Researchers measured Fe (ferrite, for Mn) and found that its activation energy of diffusion is 2.4197 eV.
When Pd77.5Cu6Si16.5 (amorphous, metallic glass, pre-annealed near Tg, for Au) is measured, the activation energy of diffusion is 1.67 eV.
When GaSb (component I, for Fe, 773 to 923 K) is measured, the activation energy of diffusion is 1.9 eV.
When Pd80Si20 (amorphous, for H) is measured, the activation energy of diffusion is 0.25 eV.
Researchers measured Ag0.564Mg0.436 (β, joint fit for 43.6 and 43.8 at.% Mg, for Ag, 873 to 973 K) and found that its activation energy of diffusion is 1.6001 eV.
Researchers measured Ni (self-diffusion, for Ni) and found that its activation energy of diffusion is 2.9488 eV.
Researchers measured ZnO (interstitial Ag, ion-implanted, effective migration energy, for Ag) and found that its activation energy of diffusion is 1.77 eV.
When KI (for I, 723 to 973 K) is measured, the activation energy of diffusion is 1.12 eV.
When Ge (for B) is measured, the activation energy of diffusion is 4.54 eV.
Researchers measured CdTe (in vacuum, Bridgman-grown, for In, 723 to 1273 K) and found that its activation energy of diffusion is 1.62 eV.
Researchers measured SiO2 (quartz, for K, along c, 573 to 773 K) and found that its activation energy of diffusion is 1.3746 eV.
When Se (amorphous, for Sn) is measured, the activation energy of diffusion is 0.39 eV.
When AlSb (for Al) is measured, the activation energy of diffusion is 1.8 eV.
Researchers measured Fe (bcc, for H, 240 to 970 K) and found that its activation energy of diffusion is 0.035 eV.
When Si (for Ge, 1153 to 1543 K) is measured, the activation energy of diffusion is 4.83 eV.
Researchers measured NaCl (for Cl) and found that its activation energy of diffusion is 2.2289 eV.
Researchers measured Au (for Au) and found that its activation energy of diffusion is 1.95 eV.
When CdTe (for Sn, 973 to 1198 K) is measured, the activation energy of diffusion is 2.2 eV.
Researchers measured Al2O3 (ceramic, in air, for Al, 1943 to 2178 K) and found that its activation energy of diffusion is 4.95 eV.
Researchers measured GaAs (film, effective value, Be-doped (1e20 cm-3) non-stoichiometric As-rich low-temperature-grown GaAs, for As) and found that its activation energy of diffusion is 2.6 eV.
Researchers measured MgO (for Sr) and found that its activation energy of diffusion is 3.5 eV.
When Si (interstitial Ti, migration enthalpy, approximate, for Ti) is measured, the activation energy of diffusion is 1.8 eV.
Researchers measured Si (for C) and found that its activation energy of diffusion is 3.1 eV.
Researchers measured ZnCr2O4 (for Zn) and found that its activation energy of diffusion is 3.7 eV.